{"formula": "BaCl2Ba(OH)2(H2O)4 (298 K)", "source": "measured", "formation enthalpy [kJ/mol]": -3040}
{"formula": "SiC (298 K)", "source": "measured", "formation enthalpy [kJ/mol]": -72}
{"formula": "Sr3Al2O6 (298 K)", "source": "measured", "formation enthalpy [kJ/mol]": -3540}
{"formula": "ZrSiO4 (I41/amd, zircon, 298 K)", "source": "measured", "formation enthalpy [kJ/mol]": -2020}
{"formula": "Fe0.95O (wustite, 298 K)", "source": "measured", "formation enthalpy [kJ/mol]": -266}
{"formula": "BaF2 (298 K)", "source": "measured", "formation enthalpy [kJ/mol]": -1210}
{"formula": "Ag2Hg3GeSe6 (298 K)", "source": "measured", "formation enthalpy [kJ/mol]": -248}
{"formula": "K2Cr2O7 (298 K)", "source": "measured", "formation enthalpy [kJ/mol]": -2030}
{"formula": "CuZn (298 K)", "source": "measured", "formation enthalpy [kJ/mol]": -21}
{"formula": "Cr(OH)3 (298 K)", "source": "measured", "formation enthalpy [kJ/mol]": -1030}
{"formula": "Ag2CrO4 (298 K)", "source": "measured", "formation enthalpy [kJ/mol]": -732}
{"formula": "Co3O4 (298 K)", "source": "measured", "formation enthalpy [kJ/mol]": -879}
{"formula": "AgI (298 K)", "source": "measured", "formation enthalpy [kJ/mol]": -62}
{"formula": "FeCl3 (molysite)", "source": "measured", "formation enthalpy [kJ/mol]": -399}
{"formula": "Na2SO4 (thenardite)", "source": "measured", "formation enthalpy [kJ/mol]": -1390}
{"formula": "Ca3Ti2O7 (298 K)", "source": "measured", "formation enthalpy [kJ/mol]": -4000}